Values from experiment

Measurements on Sr10(VO4)6Cl2 (P63/m, apatite) yield a unit cell of a = 10.21 Å, c = 7.3 Å.

By experiment, one obtains for CoAs2 (arsenopyrite, 298 K) a unit cell of c = 5.96 Å.

By experiment, one obtains for BaAlF5 (β) a unit cell of a = 5.15 Å, b = 19.56 Å, c = 7.55 Å.

By experiment, one obtains for S (γ, monoclinic) a unit cell of a = 8.54 Å, b = 13.08 Å, c = 8.25 Å.

By experiment, one obtains for AmO2 (Fm-3m, fluorite, 298 K) a unit cell of a = 5.37 Å.

By experiment, one obtains for NH4FeF4 (TlAlF4-related) a unit cell of a = 7.58 Å, b = 7.58 Å, c = 6.36 Å.

By experiment, one obtains for NaLiSO4 (high-temperature bcc, body-centred cubic anion lattice, 829 K) a unit cell of a = 5.77 Å.

Measurements on K2RbC60 yield a unit cell of a = 14.3 Å.

Measurements on MgS yield a unit cell of a = 5.19 Å.

Measurements on KTcO4 (I41/a, scheelite) yield a unit cell of a = 5.63 Å, c = 12.87 Å.

By experiment, one obtains for PbNd2Se4 (I-43d, Th3P4 type) a unit cell of a = 8.97 Å.

By experiment, one obtains for PrMnO3 (orthorhombic, Pnma setting) a unit cell of b = 7.67 Å, c = 5.46 Å.

Measurements on Zn4(BO2)6O (sodalite type) yield a unit cell of a = 7.47 Å.

Measurements on Na7Am6F31 (R-3, powder, rhombohedral, hexagonal axes) yield a unit cell of a = 14.48 Å, c = 9.66 Å.

By experiment, one obtains for Pb2SO5 (lanarkite) a unit cell of a = 13.75 Å.

By experiment, one obtains for BiMgNi (F-43m, MgAgAs type) a unit cell of a = 6.16 Å.